Reported measurements

formula	bulk modulus (measured) [GPa]
LiScSi2O6 (C2/c, clinopyroxene HT-C2/c)	111
Mg3Al2Si3O12 (Ia-3d, pyrope, isothermal, Reuss, from equation of state, 298 K)	169.8
TlBr	21.6
KMgF3 (Pm-3m, cubic perovskite, adiabatic, from single-crystal elastic constants, 298 K)	75.6